In the laboratory, Ga2O3 (film, κ (orthorhombic), approximate, optical transmission) shows an optical gap of 4.9 eV.

According to lab measurements, TiO2 (amorphous, film, sputtered, annealed at 150 C, absorbance) has an optical gap of 3.42 eV.